Measured properties

Task: give the experimental result for CeAs (Fm-3m, NaCl type).
Answer: magnetic order antiferromagnetic

Task: give the experimental result for USb (Fm-3m, rock-salt, triple-k).
Answer: magnetic order antiferromagnetic

Q: What magnetic order has been measured for MnI2 (helical structure)?
A: antiferromagnetic.

Task: give the experimental result for HoMo6S8 (Chevrel phase, sets in near the lower, re-entrant superconducting transition).
Answer: magnetic order ferromagnetic

Q: What magnetic order has been measured for PrNiSi2 (Cmcm, CeNiSi2 type)?
A: ferromagnetic.

Task: give the experimental result for FeSn (hexagonal).
Answer: magnetic order antiferromagnetic

Task: give the experimental result for MnAl2O4 (Fd-3m, cubic).
Answer: magnetic order antiferromagnetic

Q: What magnetic order has been measured for LaMnO3 (A-type, ferromagnetic layers coupled antiferromagnetically)?
A: antiferromagnetic.